Reported measurements

[lab-measured] Na1.79Ho0.39Al21.67O34 (β-Al2O3): unit cell = a = 5.587 Å, c = 22.54 Å
[lab-measured] Fe2O3 (maghemite): unit cell = a = 8.34 Å, c = 24.96 Å
[lab-measured] CuInSe2 (I-42d, chalcopyrite, 300 K): unit cell = a = 5.773 Å, c = 11.55 Å
[lab-measured] Er4Zr3O12 (R-3): unit cell = a = 9.7 Å, c = 9.08 Å
[lab-measured] HgLa (Pm-3m, CsCl type, 298 K): unit cell = a = 3.845 Å
[lab-measured] Ba5(PO4)3Cl (apatite): unit cell = a = 10.26 Å, c = 7.65 Å
[lab-measured] (NO)3Nd2(NO3)9 (P4132): unit cell = a = 13.513 Å
[lab-measured] Ga3Pt5 (Ga3Pt5 type (oC16)): unit cell = a = 8.031 Å, b = 7.44 Å, c = 3.948 Å
[lab-measured] BaSnF4 (powder): unit cell = c = 11.48 Å
[lab-measured] MnFe2F8(H2O)2 (Fe3F8(H2O)2 type): unit cell = a = 7.602 Å, b = 7.519 Å, c = 7.465 Å
[lab-measured] Pu (Fm-3m, δ, high-temperature phase): unit cell = a = 4.637 Å
[lab-measured] (NH4)4Sn2S6(H2O)3 (tetragonal, 298 K): unit cell = a = 8.592 Å, c = 22.996 Å
[lab-measured] ZnNd6Ge2S14 (hexagonal): unit cell = a = 9.996 Å, c = 5.697 Å
[lab-measured] HfI3: unit cell = a = 7.22 Å, c = 6.59 Å
[lab-measured] Sn (I41/amd, A5, 293 K): unit cell = a = 5.819 Å, c = 3.174 Å
[lab-measured] Cd(OH)2 (hP3): unit cell = a = 3.5 Å
[lab-measured] Cd(OH)1.93Cl0.07 (hydroxychloride VI, single-layer lattice): unit cell = a = 3.4 Å, c = 9.9 Å
[lab-measured] USiO4 (I41/amd, coffinite): unit cell = a = 6.995 Å, c = 6.236 Å
[lab-measured] S (β, phase stable above 95.6 C): unit cell = a = 10.92 Å, b = 10.98 Å, c = 11.04 Å
[lab-measured] CsCl (Fm-3m, NaCl type, 723 K): unit cell = a = 7.02 Å
[lab-measured] BaF2 (cubic): unit cell = a = 6.199 Å
[lab-measured] Ca2.34Mn0.36Fe0.3Si3O9 (bustamite, I-1 cell setting): unit cell = a = 9.994 Å, b = 10.946 Å, c = 7.231 Å
[lab-measured] Zn2AsO4OH (paradamite): unit cell = a = 5.807 Å, b = 6.666 Å, c = 5.627 Å
[lab-measured] Ca3N2 (β, hexagonal): unit cell = a = 3.57 Å, c = 4.13 Å